[measured] YbBa2Cu3O7 (rare-earth sublattice ordering, for Yb): Néel temperature = 0.35 K
[measured] TmMn0.9Fe0.1O3 (P63cm, powder, hexagonal): Néel temperature = 91 K
[measured] Fe2TeO6: Néel temperature = 201 K
[measured] Co0.292Ni0.708Cl2(H2O)6: Néel temperature = 4.26 K
[measured] Cu3Sm(SeO3)2O2Cl (Pmmn, francisite): Néel temperature = 35 K
[measured] ErNi2B2C (approximate): Néel temperature = 6 K
[measured] TbRhSi (Pnma, TiNiSi type): Néel temperature = 13 K
[measured] PbFe0.5Nb0.5O3 (R3, polycrystal, rhombohedral perovskite): Néel temperature = 158 K